ZrCo2Zn20 is a metallic conductor, and has no gap. Zr3Sn is a metal, with no gap.